Measured properties

By experiment, one obtains for Mg an elastic constant C13 of 20 GPa.
By experiment, one obtains for SiO2 (α-cristobalite) an elastic constant C13 of -4 GPa.
Measurements on Zn (hexagonal, adiabatic, 670 K) yield an elastic constant C13 of 50 GPa.
By experiment, one obtains for Y (P63/mmc, hcp, 400 K) an elastic constant C13 of 21 GPa.
Measurements on Mg1.84Fe0.16SiO4 (olivine, 298 K) yield an elastic constant C13 of 76 GPa.
Measurements on Al2O3 (R-3c, sapphire (corundum), 298 K) yield an elastic constant C13 of 115 GPa.
By experiment, one obtains for Mg1.834Fe0.166SiO4 (olivine) an elastic constant C13 of 79 GPa.
By experiment, one obtains for MgCO3 (R-3c, magnesite) an elastic constant C13 of 59 GPa.
Measurements on U (orthorhombic, adiabatic, 298 K) yield an elastic constant C13 of 22 GPa.
Measurements on Na2SO4 (thenardite, 298 K) yield an elastic constant C13 of 26 GPa.
Measurements on Be (hexagonal, 293 K) yield an elastic constant C13 of 14 GPa.
By experiment, one obtains for SiO2 (α-quartz, adiabatic, constant electric field, 298 K) an elastic constant C13 of 12 GPa.
Measurements on Zn (298 K) yield an elastic constant C13 of 50 GPa.
By experiment, one obtains for Mg (hexagonal, 298 K) an elastic constant C13 of 21 GPa.
By experiment, one obtains for CdSe (hexagonal, point group 6mm) an elastic constant C13 of 39 GPa.
By experiment, one obtains for LiNbO3 (trigonal, 293 K) an elastic constant C13 of 75 GPa.